The conduction band of NaF lies 11.5 eV above its valence band. Na2Cr3As3 is a metal (Eg = 0 eV).